As measured, Ag is found to have a work function of 4.74 eV. Ni was studied experimentally, and its work function equals 5.24 eV. Cu (polycrystal, from Richardson plot) was studied experimentally, and its work function equals 4.41 eV. As measured, Nd is found to have a work function of 3.1 eV. As measured, W (Richardson plot value with fitted A) is found to have a work function of 4.54 eV. CaB6 (effective Richardson value with fitted prefactor A) was studied experimentally, and its work function equals 2.86 eV. Ag was studied experimentally, and its work function equals 4.31 eV. K (bcc) was studied experimentally, and its work function equals 2.15 eV. Ni ((110) face, fcc) was studied experimentally, and its work function equals 4.64 eV. As measured, Mo (Richardson work function from emission slope) is found to have a work function of 4.38 eV. CuSbS2 was studied experimentally, and its work function equals 4.73 eV. As measured, Ta (293 K) is found to have a work function of 4.05 eV. As measured, Re is found to have a work function of 4.99 eV. W (thermionic wire filament) was studied experimentally, and its work function equals 4.6 eV. As measured, RuO2 (film, polycrystalline thin film) is found to have a work function of 5.2 eV. As measured, Ba3Tb4O9 (thermionic, 1300 K) is found to have a work function of 2.341 eV. As measured, Pt (polycrystal) is found to have a work function of 5.36 eV. Ti (value at 0 K) was studied experimentally, and its work function equals 3.9 eV. As measured, Cr (Im-3m, A2 (bcc)) is found to have a work function of 4.47 eV. As measured, In2O3 (Ia-3, bixbyite, nominal, varies with doping and surface) is found to have a work function of 4.7 eV. Cd (polycrystal or average over low-index faces) was studied experimentally, and its work function equals 4.22 eV. Ru ((0001) face) was studied experimentally, and its work function equals 5.4 eV. As measured, K (polycrystal) is found to have a work function of 2.29 eV. Ag (W0 in W = W0 + alpha T, extrapolated to 0 K) was studied experimentally, and its work function equals 4.5 eV.